By experiment, one obtains for W (cubic, adiabatic, 298 K) an elastic constant C12 of 205 GPa.
By experiment, one obtains for Ge (diamond) an elastic constant C12 of 44 GPa.
By experiment, one obtains for Mg (P63/mmc, hcp) an elastic constant C12 of 26.1 GPa.
Measurements on HgS (cinnabar) yield an elastic constant C12 of 7.02 GPa.
By experiment, one obtains for HgIn2Te4 (I-42m, defect stannite, 77 K) an elastic constant C12 of 25.4 GPa.
By experiment, one obtains for NH4Al(SO4)2(H2O)12 an elastic constant C12 of 10.6 GPa.
Measurements on TeO2 (paratellurite, 298 K) yield an elastic constant C12 of 48.6 GPa.
Measurements on Ge (Fd-3m, diamond cubic, n-type, 45 ohm cm, 298 K) yield an elastic constant C12 of 48.3 GPa.